Laboratory data

In the laboratory, BaSO4 (barite, at 75 cm wavelength, along a) shows a static permittivity of 7.65. In the laboratory, SiO (film, protected film) shows a static permittivity of 6.